{"formula": "Na0.776K0.024Ba0.2Nb0.72Sb0.08Ti0.2O3 (ceramic, cubic, for Na-O)", "source": "measured", "bond length [Å]": 2.7852}
{"formula": "DyCrO4 (I41/a, powder, scheelite, shorter of two Dy-O distances, for Dy-O, 80 K)", "source": "measured", "bond length [Å]": 2.3413}
{"formula": "La2CuO4 (orthorhombic, distorted K2NiF4 type, four short in-plane bonds of the Jahn-Teller elongated octahedron, for Cu-O, 298 K)", "source": "measured", "bond length [Å]": 1.89}
{"formula": "SrAu2Ge2 (I4/mmm, ThCr2Si2 type, for Au-Ge)", "source": "measured", "bond length [Å]": 2.63}
{"formula": "SiO2 (tridymite, for Si-O)", "source": "measured", "bond length [Å]": 1.606}
{"formula": "Cu1.8Mo6S8 (R-3, rhombohedral, shortest intracluster distance, within Mo3 triangle, for Mo-Mo)", "source": "measured", "bond length [Å]": 2.683}
{"formula": "In2O3 (Ia-3, cubic bixbyite, In site with body-diagonal opposite corners unoccupied, for In-O)", "source": "measured", "bond length [Å]": 2.18}
{"formula": "Cs11O3Rb7 (P212121, mean, Cs coordinated by one O, for Cs-O)", "source": "measured", "bond length [Å]": 2.73}
{"formula": "SiO2 (P6/mmm, dodecasil 1H, mean, clathrasil framework containing guest molecules, for Si-O)", "source": "measured", "bond length [Å]": 1.565}
{"formula": "Ti2O3 (R-3c, corundum type, shorter of two Ti-O distances, for Ti-O, 621 K)", "source": "measured", "bond length [Å]": 2.018}
{"formula": "KAgCO3 (for Ag-O)", "source": "measured", "bond length [Å]": 2.42}
{"formula": "RbI (for Rb-I)", "source": "measured", "bond length [Å]": 3.65}
{"formula": "Th (Fm-3m, fcc, for Th-Th, 293 K)", "source": "measured", "bond length [Å]": 3.6}
{"formula": "Cu3Se2 (Cu3Se2 type, tP10, Cu(1) site, for Cu-Se)", "source": "measured", "bond length [Å]": 2.49}
{"formula": "MnU6 (tI28, for Mn-U)", "source": "measured", "bond length [Å]": 2.77}
{"formula": "KNaThF6 (P-3, for Th-F)", "source": "measured", "bond length [Å]": 2.28}